Values from experiment

In the laboratory, Au0.78Cu0.22 (freezing point (liquidus), composition converted from weight) shows a melting point of 951 °C.
In the laboratory, Ag0.325Cd0.675 (δ) shows a melting point of 592 °C.
In the laboratory, Na5Yb9F32 (congruent) shows a melting point of 928 °C.
In the laboratory, Ta5Si (congruent) shows a melting point of 2500 °C.
According to lab measurements, H2O (hexagonal) has a melting point of 0 °C.
According to lab measurements, OsO4 (monoclinic) has a melting point of 40.6 °C.
In the laboratory, Zn shows a melting point of 418 °C.
According to lab measurements, HfC (approximate) has a melting point of 3890 °C.
According to lab measurements, MoC (approximate) has a melting point of 2700 °C.
According to lab measurements, Cs3Ca2Br7 (incongruent) has a melting point of 635 °C.
According to lab measurements, Co (α) has a melting point of 1495 °C.
In the laboratory, GdFe2 (incongruent) shows a melting point of 1080 °C.
According to lab measurements, Ca3Al2O6 (isometric, incongruent, to CaO and melt) has a melting point of 1535 °C.
In the laboratory, Na20V14O45 shows a melting point of 573 °C.
In the laboratory, Ce shows a melting point of 780 °C.
In the laboratory, CsNbOCl4 (melting disputed, decomposition at 347 C also reported) shows a melting point of 455 °C.